Values from experiment

formula, source, saturation magnetisation [T]
"EuO (Fm-3m, NaCl type, approximate)", experimental, 2.4
Ni, experimental, 0.641
MnBi (low-temperature phase (LTP)), experimental, 0.75
"Co35Fe65 (film, electrodeposited, dual cell bath)", experimental, 2.4
Ba3Co2Fe24O41 (Co2Z hexaferrite), experimental, 0.27
Co (300 K), experimental, 1.75
"Fe81Co9Zr10 (amorphous, 298 K)", experimental, 1.16
Fe4N (γ′), experimental, 1.81
"Y3Sc0.9Fe4.1O12 (garnet, rises about 2% per tesla, 77 K)", experimental, 0.2634
"CoPt (L1_0, 298 K)", experimental, 1.01
Ni (low-temperature saturation value), experimental, 0.64
"ZnO (P63mc, film, wurtzite, weak defect-related ferromagnetic signal, dominant paramagnetic part subtracted, 298 K)", experimental, 0.0005
"Fe (polycrystal, saturation flux density, purified iron sheet 99.95%)", experimental, 2.15
"(Fe0.06Co0.94)72.5Si12.5B15 (amorphous, as-quenched wire)", experimental, 0.8
Ba3Co2Fe24O41 (298 K), experimental, 0.339
Fe (290 K), experimental, 2.146